| compound | static permittivity, experimental |
|---|---|
| Ba2Ti9O20 (ceramic, microwave frequency, sintered 1350 C/3 h) | 39 |
| Pb0.94Sr0.05La0.01(Zr0.56Ti0.44)O3 (ceramic, perovskite, poled, free (constant stress), along poling axis, at 1 kHz, 97-98% dense) | 1140 |
| BaTiO3 (commercial piezoelectric material) | 1700 |
| K0.48Na0.48Li0.04Nb0.96Bi0.04O3 (ceramic, perovskite, at 1 kHz, pressureless sintered ceramic) | 1250 |
| Mg4Nb2O9 (ceramic, ordered corundum-type, at microwave frequency, sintered at 1300 C) | 13 |
| Ba(Co0.2333Zn0.1Nb0.6667)O3 (ceramic, microwave frequency) | 35 |
| (K0.475Na0.475Li0.05)(Nb0.92Ta0.05Sb0.03)O3 (ceramic, at 1 kHz, poled, with 0.4 wt% CeO2 and 0.4 wt% MnO2 added) | 1150 |
| Gd2(MoO4)3 (clamped, at 1 kHz, 298 K) | 9.5 |
| PbS (Fm-3m, galena, from infrared, 298 K) | 200 |
| CdS (P63mc, wurtzite) | 8.5 |
| Li2WO4 (ceramic, microwave frequency, sintered at 640 C) | 5.5 |
| Al2O3 (R-3c, sapphire, at 1 MHz, along c, 298 K) | 12 |
| GaAs | 13 |
| SiO2 (amorphous, at 100 Hz, 298 K) | 3.8 |
| NH4H2PO4 (free (constant stress), along c) | 15 |
| PbZrO3 (ceramic, small AC field, antiferroelectric, 298 K) | 80 |
| Pb0.64Bi0.36Ti0.64Sc0.36O3 (ceramic, perovskite, eps33 at constant stress) | 2010 |
| SiO2 (amorphous, film, deposited film) | 4 |
| AlN (at microwave frequency) | 9 |
| (NH4)2SO4 (small alternating voltage, along c, 298 K) | 9.2 |
| BeO (ceramic, at 10 GHz, 99.5% BeO ceramic, 298 K) | 6.4 |
| ZrSiO4 (zircon, at 75 cm wavelength, along c) | 13 |
| Ba0.56Sr0.44TiO3 (film, at 1 MHz, MIS diode on oxidized Si) | 220 |
| KI (Fm-3m, NaCl structure, 200 K) | 5 |